compound & method & activation energy of diffusion [kJ/mol] \\
\hline
Al (polycrystal, for Pb, 777 to 876 K) & experiment & 145.6 \\
Ni0.957Co0.043 (for Co, 1486 to 1641 K) & experiment & 261.3 \\
Ni (for In, 777 to 1513 K) & experiment & 250 \\
MgO (Fm-3m, rock-salt, extrinsic, for O) & experiment & 261 \\